Reported measurements

Si (Fd-3m, diamond, mean value, 99.2% Si, 273 to 373 K) was studied experimentally, and its heat capacity equals 21.3 J/(mol K).
As measured, MgH2 (298 K) is found to have a heat capacity of 35 J/(mol K).
As measured, Pb (commercially pure, approximate) is found to have a heat capacity of 26.9 J/(mol K).
Bi (273 K) was studied experimentally, and its heat capacity equals 25.89 J/(mol K).